Laboratory data

Ga2O3 (monoclinic, 298 K) | experimental | heat capacity 92 J/(mol K)
Ca12Al14O33 (298 K) | experimental | heat capacity 1080 J/(mol K)
SiO2 (C2/c, coesite, 298 K) | experimental | heat capacity 45 J/(mol K)
Sm2O3 (ceramic, 300.76 K) | experimental | heat capacity 115 J/(mol K)
Ni (historical 1819 measurement) | experimental | heat capacity 25 J/(mol K)
K2CrO4 (298 K) | experimental | heat capacity 146 J/(mol K)
InN (P63mc, wurtzite, 300 K) | experimental | heat capacity 42 J/(mol K)
Bi2S3 (298 K) | experimental | heat capacity 123 J/(mol K)
Si3N4 (ceramic, hot-pressed, >95% Si3N4) | experimental | heat capacity 98 J/(mol K)
MnTiO3 (298 K) | experimental | heat capacity 100 J/(mol K)
Zn (average specific heat of solid) | experimental | heat capacity 26 J/(mol K)
S (293 K) | experimental | heat capacity 24 J/(mol K)